formula	melting point (lab-measured) [K]
Tc (P63/mmc, hcp)	2500
Y (SOL-B)	1799
Ar (Fm-3m, fcc)	83.81
GaBr3	394.7
Hf (β)	2500
KNO3 (I)	610
InAs (F-43m, zincblende)	1210
Cu (deoxidized)	1356